Values from experiment

| formula | unit cell, measured |
|---|---|
| Hg3S2Cl2 (γ, orthorhombic) | b = 16.843 Å |